Laboratory data

TiAl ((111) face, Al 2p or 2p3/2 (not specified), metallic component, oxidised at 923 K, for Al) by measurement -> core-level binding energy 72.2 eV
CeO2 (Fm-3m, fluorite, 3d3/2, u component, for Ce) by measurement -> core-level binding energy 901 eV
TiO2 (P42/mnm, film, rutile, 2p3/2, 1.5 nm film on Mo(100), for Ti, 300 K) by measurement -> core-level binding energy 459.1 eV
MgO (1s, for Mg) by measurement -> core-level binding energy 1305 eV
RuO2 (P42/mnm, rutile, 1s, bulk oxygen, for O) by measurement -> core-level binding energy 529.5 eV
TiS2 (amorphous, film, 2p1/2, for S) by measurement -> core-level binding energy 162.5 eV
InN (3d5/2, for In) by measurement -> core-level binding energy 444.3 eV
Sn (4p, unsplit, for Sn) by measurement -> core-level binding energy 89 eV
Os (N6, for Os) by measurement -> core-level binding energy 52 eV
Ga2O3 (film, 1s, referenced to C 1s at 284.8 eV, for O) by measurement -> core-level binding energy 530.3 eV
MnO2 (γ, 2p1/2, for Mn) by measurement -> core-level binding energy 654 eV
Al2Si4O10(OH)2 (pyrophyllite, 2p, for Al) by measurement -> core-level binding energy 74.71 eV
ZnS (Zn 2p3/2, C 1s = 285 eV reference, for Zn) by measurement -> core-level binding energy 1022 eV
Li2C2 (C 1s, for C) by measurement -> core-level binding energy 283 eV
CsI (3d3/2, for I) by measurement -> core-level binding energy 630 eV
La0.65Pb0.35MnO3 (Pm-3m, film, cubic perovskite, 1s, lattice oxide peak, for O) by measurement -> core-level binding energy 529.4 eV
PdO (1s, C 1s set at 284.9 eV, for O) by measurement -> core-level binding energy 530.1 eV
RbBr (4p, for Rb) by measurement -> core-level binding energy 14.1 eV
Ir (5s, for Ir) by measurement -> core-level binding energy 96 eV
LiNi0.5Mn1.5O4 (powder, ordered spinel, 2p3/2, Mn3+ component, made at 700 C, for Mn) by measurement -> core-level binding energy 642.1 eV
NH3OHCl (solid, 1s, for N) by measurement -> core-level binding energy 402.1 eV
CuSe (3d5/2, for Se) by measurement -> core-level binding energy 54.5 eV
C3N4 (powder, graphitic (g-CN, heptazine-based), N 1s, bridging N at melem centre, for N) by measurement -> core-level binding energy 400.31 eV
MoS2 (powder, 2p1/2, poorly crystalline powder, for S) by measurement -> core-level binding energy 163.1 eV
Ge (3p1/2, for Ge) by measurement -> core-level binding energy 124.9 eV
WO3 (4f7/2, for W) by measurement -> core-level binding energy 35.3 eV
Dy (5p1/2, for Dy) by measurement -> core-level binding energy 29.5 eV
WS2 (2p, for S) by measurement -> core-level binding energy 162.8 eV
CsI (5s1/2, for I) by measurement -> core-level binding energy 14.6 eV
P (powder, red, 2p, P0 component, for P) by measurement -> core-level binding energy 129.8 eV
Cr2O3 (O 1s, relative to Fermi level, for O) by measurement -> core-level binding energy 529.3 eV
MoSe2 (powder, hexagonal, Se 3d3/2, C 1s reference 284.8 eV, for Se) by measurement -> core-level binding energy 55.2 eV